Reported measurements

| compound | density [g/cm³], experimental |
|---|---|
| Pt0.049Ir0.951 (298 K) | 22.38 |
| PbO (massicot, 300 K) | 9.641 |
| Fe0.65Ni0.35 (Invar, Fe-36 wt% Ni) | 8.2 |
| MgO (theoretical (fully dense)) | 3.6 |
| YPO4 (I41/amd) | 4.31 |
| CsPbPSe4 (orthorhombic, calculated from the cell) | 5.226 |
| NaCl (Fm-3m, NaCl type, 293 K) | 2.167 |
| NaBePO4 (beryllonite) | 2.82 |